Measured properties

[measured] C (Fd-3m, diamond, free exciton, low excitation level): exciton binding energy = 80.5 meV
[measured] GaN (P63mc, film, wurtzite, A exciton, from n=1 to n=2 separation, 10 K): exciton binding energy = 26 meV
[measured] ZnO (C exciton): exciton binding energy = 49 meV
[measured] CdSe (P63mc, wurtzite, 4 K): exciton binding energy = 15 meV